## CO (P63/mmc, β, 63 K)
Measured results
unit cell: c = 6.72 Å